Measurements on CdSe yield a static permittivity of 9.5.
By experiment, one obtains for PbS (Fm-3m, galena, 77 K) a static permittivity of 190.
By experiment, one obtains for K0.9Ba0.1Ga1.1Ge2.9O8 (ceramic, at 12 GHz, sintered at 1040 C) a static permittivity of 6.4.
Measurements on Bi6Zn2Nb4O21 (film, orthorhombic, fired at 750 °C, at or below 1 MHz) yield a static permittivity of 80.
By experiment, one obtains for SiO2 (amorphous, at 10 GHz, 293 K) a static permittivity of 3.8.
By experiment, one obtains for DyFeO3 (real part, at submillimetre wavelengths (100-1000 GHz), near F-mode AFMR, along c, 300 K) a static permittivity of 26.
Measurements on K0.95Li0.05Ta0.56Nb0.44O3 (unpoled multidomain, cooling run, loss tangent 0.074, 298 K) yield a static permittivity of 7270.
By experiment, one obtains for CdS (P63mc, wurtzite, clamped (constant strain), isotropic average) a static permittivity of 9.7.
Measurements on CdTe (polished on pitch, 80 K) yield a static permittivity of 10.
By experiment, one obtains for BaTiO3 (P4mm, ceramic, tetragonal perovskite, approximate maximum, grain size 0.8-1.0 um, 298 K) a static permittivity of 5000.
Measurements on Ba0.5Sr0.5TiO3 (film, undoped, at zero bias field) yield a static permittivity of 1190.
By experiment, one obtains for Sr5Ce2Ti8O25 (ceramic, at microwave (GHz) frequency) a static permittivity of 142.